Laboratory data

Q: What saturation magnetisation has been measured for Ni0.716Cu0.284 (298 K)?
A: 0.15 T.

Task: give the experimental result for Yb3Fe5O12 (Ia-3d, garnet, 298 K).
Answer: saturation magnetisation 0.1555 T

Q: What saturation magnetisation has been measured for Eu0.6Y2.4Ga1.1Fe3.9O12 (300 K)?
A: 0.021 T.

Q: What saturation magnetisation has been measured for NdFe11TiN1.5 (300 K)?
A: 1.32 T.

Task: give the experimental result for Cu0.3Ni0.7 (film, 23.4 nm thick film, at 4.5 kOe, 150 K).
Answer: saturation magnetisation 0.17 T

Task: give the experimental result for Fe40Ni38Mo4B18 (amorphous).
Answer: saturation magnetisation 0.88 T

Q: What saturation magnetisation has been measured for Fe0.81Ga0.19 (298 K)?
A: 1.68 T.

Task: give the experimental result for Fe0.942Si0.058 (3% Si by weight, oriented sheet).
Answer: saturation magnetisation 2 T

Task: give the experimental result for Fe0.5Ni0.5 (nominal 50% Ni).
Answer: saturation magnetisation 1.6 T

Q: What saturation magnetisation has been measured for Fe2O3 (film, α, low temperature, anomalous ferromagnetic-like sputtered film, antiferromagnetic in bulk)?
A: 0.0691 T.

Q: What saturation magnetisation has been measured for CrBr3 (extrapolated to 0 K, 0 K)?
A: 0.34 T.

Task: give the experimental result for Fe (high-purity iron, impurities below 0.05%).
Answer: saturation magnetisation 2.158 T

Task: give the experimental result for SrAl0.8Fe11.2O19 (P63/mmc, ceramic, M-type hexagonal ferrite).
Answer: saturation magnetisation 0.243 T

Task: give the experimental result for MnBi (anisotropic permanent magnet sample).
Answer: saturation magnetisation 0.78 T

Q: What saturation magnetisation has been measured for Sm2Fe17C2.2 (298 K)?
A: 1.43 T.

Task: give the experimental result for Fe3O4 (magnetite, 298 K).
Answer: saturation magnetisation 0.603 T

Task: give the experimental result for MnAl (P4/mmm, L1_0, 298 K).
Answer: saturation magnetisation 0.62 T

Task: give the experimental result for Y1.0Sm0.5Lu0.7Ca0.8Fe4.2Ge0.8O12 (Ia-3d, film, garnet).
Answer: saturation magnetisation 0.043 T

Task: give the experimental result for Sr2FeMoO6 (double perovskite, low temperature).
Answer: saturation magnetisation 0.339 T

Q: What saturation magnetisation has been measured for Eu1.9Gd1.1Al0.5Fe4.5O12 (Ia-3d, garnet, flux-grown)?
A: 0.016 T.

Q: What saturation magnetisation has been measured for Gd2Fe17N2.4 (298 K)?
A: 1.33 T.

Task: give the experimental result for Ga0.97Mn0.03As (film, magnetisation perpendicular to film plane).
Answer: saturation magnetisation 0.0427 T

Task: give the experimental result for Gd (P63/mmc, hcp, 0 K).
Answer: saturation magnetisation 2.66 T

Q: What saturation magnetisation has been measured for Co (Im-3m, film, bcc, 1.1 nm film on GaAs(001))?
A: 0.901 T.